V3B2 by measurement -> melting point 2070 °C
Cs2B6O10 (orthorhombic) by measurement -> melting point 837 °C
ZrO2 (Fm-3m, cubic, CaF2 type) by measurement -> melting point 2680 °C
Al(NO3)3(H2O)9 (monoclinic) by measurement -> melting point 73 °C
Ta2C (P63/mmc, Fe2N type) by measurement -> melting point 3327 °C
MnO (in purified He) by measurement -> melting point 1815 °C
KClO3 (monoclinic) by measurement -> melting point 368 °C
HgI2 (β) by measurement -> melting point 256 °C
Cs2TeBr6 by measurement -> melting point 742 °C
ScSi (possibly incongruent) by measurement -> melting point 1785 °C
FeVO4 (P-1) by measurement -> melting point 850 °C
Th2S3 (orthorhombic) by measurement -> melting point 1950 °C